Laboratory data

Measurements on InN (listed as InN/GaN, c-sapphire substrate, with GaN) yield a size of the valence band offset of 0.93 eV.

Measurements on Si (thermal amorphous oxide, approximate, with SiO2, Si's edge is higher) yield a size of the valence band offset of 4 eV.

By experiment, one obtains for Si3N4 (amorphous, film, with SiO2, Si3N4's edge is higher) a size of the valence band offset of 2.8 eV.

By experiment, one obtains for GaN (heterojunction listed as AlN/GaN, on SiC or Al2O3, with AlN, GaN's edge is higher) a size of the valence band offset of 0.57 eV.

Measurements on ZnSe (with Si, Si's edge is higher) yield a size of the valence band offset of 1.25 eV.

By experiment, one obtains for ZnSe (with Ge) a size of the valence band offset of 1.4 eV.

Measurements on GaP (with Ge, Ge's edge is higher) yield a size of the valence band offset of 0.8 eV.

By experiment, one obtains for Ga2O3 (AlN by plasma-enhanced ALD, with AlN, AlN's edge is higher) a size of the valence band offset of 0.09 eV.

By experiment, one obtains for InAs ((001) face, with GaSb, GaSb's edge is higher) a size of the valence band offset of 0.55 eV.

By experiment, one obtains for InP (with In0.53Ga0.47As, In0.53Ga0.47As's edge is higher) a size of the valence band offset of 0.34 eV.

By experiment, one obtains for BiFeO3 (with SrTiO3, BiFeO3's edge is higher) a size of the valence band offset of 1 eV.

Measurements on InN (wurtzite, with GaN) yield a size of the valence band offset of 1 eV.